- YCo12B6 (calorimetric): Debye temperature (experimental) 580 K
- Mg (above 30 K): Debye temperature (experimental) 326 K
- Ga (low temperature limit): Debye temperature (experimental) 320 K
- Sc0.759In0.241 (P63/mmc, D0_19, fit at 9.98 T, lowered by magnetic T^3 contribution, calorimetric): Debye temperature (experimental) 298 K
- Cr (from data near half the Debye temperature, calorimetric): Debye temperature (experimental) 430 K
- K (fit to specific heat at temperatures near the Debye temperature, calorimetric): Debye temperature (experimental) 100 K
- In (f.c.t., 298 K): Debye temperature (experimental) 129 K
- SnTe (from 119Sn recoil-free fraction, Debye model, 85 to 250 K): Debye temperature (experimental) 132 K
- Cu2Te (hexagonal): Debye temperature (experimental) 220 K
- Ar (solid, limit as T approaches 0 K, calorimetric): Debye temperature (experimental) 92 K
- Ca (fit of Debye model to heat capacity, calorimetric): Debye temperature (experimental) 226 K
- Y3Al5O12 (cubic): Debye temperature (experimental) 754 K
- InSb (listed as high-temperature value): Debye temperature (experimental) 205 K
- As (R-3m, grey): Debye temperature (experimental) 250 K
- BaF2 (Fm-3m, fluorite, low-temperature limit): Debye temperature (experimental) 286 K
- HgTe: Debye temperature (experimental) 148 K
- Li2Pt3B (P4332, cubic P4_332, calorimetric): Debye temperature (experimental) 228 K
- K (from low-temperature T^3 heat capacity, calorimetric): Debye temperature (experimental) 91 K
- CdCNi3 (Pm-3m, cubic anti-perovskite): Debye temperature (experimental) 352 K
- K (from measurements near half the Debye temperature): Debye temperature (experimental) 100 K
- Fe3C (300 K): Debye temperature (experimental) 604 K
- SiO2 (hexagonal, from elastic data, elastic): Debye temperature (experimental) 602 K
- NaI (measured at about half the Debye temperature): Debye temperature (experimental) 164 K
- Pt (fit to specific heat near half the Debye temperature, calorimetric): Debye temperature (experimental) 225 K
- Ba8Si46 (Pm-3n, clathrate type-I, calorimetric): Debye temperature (experimental) 370 K
- Cr (Im-3m, bcc): Debye temperature (experimental) 630 K
- Mg (P63/mmc, hcp, elastic, 0 K): Debye temperature (experimental) 388 K
- Dy: Debye temperature (experimental) 186 K
- NbC0.845 (Fm-3m, B1, disordered, calorimetric): Debye temperature (experimental) 325 K
- K (bcc, 0 K): Debye temperature (experimental) 89 K
- C (graphite, from data near half the Debye temperature, calorimetric): Debye temperature (experimental) 760 K
- TiO2 (P42/mnm, rutile): Debye temperature (experimental) 726 K